Laboratory data

| compound | density [g/cm³], measured |
|---|---|
| MnTiO3 (hexagonal, 298 K) | 4.55 |
| La2Mo7O24(H2O)10 | 3.344 |
| SiO2 (α-quartz (high-temperature form, hexagonal), 873 K) | 2.53 |
| K2Na4Y2Si16O38(H2O)10 (P21/c, monteregianite-(Y), measured specific gravity) | 2.42 |
| BaCa4Si16O36(OH)2(H2O)10 (Cmcm, macdonaldite, calculated from X-ray cell) | 2.36 |
| Cu2GeS3 (α, tetragonal, calculated from X-ray cell) | 4.43 |
| Ag3AsS3 (proustite, 299 K) | 5.597 |
| CaCO3 (chalk, pigment, from specific gravity) | 2.7 |
| Ca2(CO3)F2 (Pbcn, brenkite, calculated from X-ray cell) | 3.126 |
| Pb6As2O7Cl4 (ecdemite, given as specific gravity) | 7.14 |
| Cu2GeTe3 (diamond type, calculated from lattice constant) | 6.11 |
| Sr3TaGa3Si2O14 (langasite type, 298 K) | 5.12 |
| Au (polycrystal, high-purity, cast, worked and annealed) | 19.3 |
| DyCl3 (monoclinic, 298 K) | 3.6 |
| Na2Ca4Al10Si26O72(H2O)28 (C2/m, stilbite, typical composition) | 2.16 |
| MgCO3 (R-3c, magnesite) | 3 |